Re was studied experimentally, and its bulk modulus equals 363 GPa.
CsPbBr3 was studied experimentally, and its bulk modulus equals 15.5 GPa.
As measured, La is found to have a bulk modulus of 24.8 GPa.
Ca5(PO4)3F (fluorapatite, isotropic polycrystal average) was studied experimentally, and its bulk modulus equals 86.5 GPa.
Pb was studied experimentally, and its bulk modulus equals 40.36 GPa.
As measured, Al (675 K) is found to have a bulk modulus of 68.3 GPa.
Au was studied experimentally, and its bulk modulus equals 175 GPa.
Ho2O3 (Ia-3, polycrystal, Mn2O3 type, adiabatic, 298 K) was studied experimentally, and its bulk modulus equals 134.68 GPa.
As measured, Ge (Fd-3m, diamond, 293 K) is found to have a bulk modulus of 77.22 GPa.
BC5 (cubic, diamond-like) was studied experimentally, and its bulk modulus equals 335 GPa.
SiO2 (β, adiabatic) was studied experimentally, and its bulk modulus equals 56.5 GPa.
Dy (hexagonal, adiabatic, from single-crystal elastic constants, Voigt average, 698 K) was studied experimentally, and its bulk modulus equals 39 GPa.